Cd3(As0.5P0.5)2 (1.9e+18 carriers per cm³, density-of-states, at the Fermi level, not band bottom, 300 K) by measurement -> electron mass 0.045 m_e
SrTiO3 (7.5e+19 carriers per cm³, density-of-states, all ellipsoids, n-type hydrogen-reduced, 4.2 K) by measurement -> electron mass 5.1 m_e
Pb0.99Ge0.01Te (film, rhombohedral, cyclotron mass, oblique L valleys, B parallel c, spin down-down transition, n-type, 2 K) by measurement -> electron mass 0.049 m_e
ZnO (density-of-states) by measurement -> electron mass 0.27 m_e
Si (low temperature) by measurement -> electron mass 1.026 m_e
HgTe (2.8e+18 carriers per cm³, low temperature, 1.1-4.2 K) by measurement -> electron mass 0.052 m_e
InP (Gamma valley) by measurement -> electron mass 0.0795 m_e
Ge (average of transverse and longitudinal masses) by measurement -> electron mass 0.22 m_e
TlBr (polaron mass, low temperature) by measurement -> electron mass 0.52 m_e
Ag2S (β) by measurement -> electron mass 0.23 m_e
Si (density-of-states, all valleys, 500 K) by measurement -> electron mass 1.13 m_e
Si (with uniaxial stress, longitudinal, 1.26 K) by measurement -> electron mass 0.9163 m_e
SiC (cubic, average mass at X valley) by measurement -> electron mass 0.345 m_e
CdTe (from low-temperature measurements) by measurement -> electron mass 0.1 m_e
ZnSe (from low-temperature measurements) by measurement -> electron mass 0.142 m_e
GaAs (low temperature, from free-electron to neutral-carbon line shift) by measurement -> electron mass 0.065 m_e
Ge (transverse, 4 K) by measurement -> electron mass 0.08 m_e
GaAs (band-edge mass from donor Zeeman splitting, 1.46 K) by measurement -> electron mass 0.0665 m_e
Si (transverse) by measurement -> electron mass 0.191 m_e
CuInTe2 (density-of-states, n-type) by measurement -> electron mass 0.155 m_e
Si (density-of-states, 300 K) by measurement -> electron mass 1.09 m_e
Ga0.25In0.75As0.5P0.5 by measurement -> electron mass 0.053 m_e
Ga2O3 (C2/m, β, approximate) by measurement -> electron mass 0.28 m_e
GaAs (central valley, 300 K) by measurement -> electron mass 0.067 m_e
Te (at photon energy 73.4 meV, nonparabolic band, in the basal plane) by measurement -> electron mass 0.186 m_e
InAs (density-of-states, low temperature) by measurement -> electron mass 0.0239 m_e
GaAs (density-of-states, per valley, 300 K) by measurement -> electron mass 0.066 m_e
GaAs (Γ conduction band minimum) by measurement -> electron mass 0.067 m_e
InSb (10 K) by measurement -> electron mass 0.015 m_e
Ga0.97In0.03N0.01As0.99 (film, 9.7e+18 carriers per cm³, n-type, at Fermi level, 298 K) by measurement -> electron mass 0.16 m_e
CdTe by measurement -> electron mass 0.0963 m_e
Pb0.83Sn0.17Te (Fm-3m, rock-salt, transverse) by measurement -> electron mass 0.0135 m_e